NiO (oxygen pressure 1 atm, for Fe, 1334 to 1514 K) was studied experimentally, and its activation energy of diffusion equals 108 kJ/mol.